[experimental] Li (298 K): resistivity = 9.35 μΩ cm
[experimental] Ga (298 K): resistivity = 13.6 μΩ cm
[experimental] Co (P63/mmc, hcp): resistivity = 6.2 μΩ cm
[experimental] Sn (white tin, 273 K): resistivity = 11 μΩ cm
[experimental] U (orthorhombic, along [100], 291 K): resistivity = 41 μΩ cm
[experimental] Pu (273 K): resistivity = 146 μΩ cm
[experimental] Fe (293 K): resistivity = 9.6 μΩ cm
[experimental] Ni0.39Co0.61 (film, electrodeposited from sulfate solution, 293 K): resistivity = 10.8 μΩ cm